| formula | unit cell, experimental |
|---|---|
| BaGd0.5Nb0.5O3 (perovskite, cubic or pseudocubic cell) | a = 4.242 Å |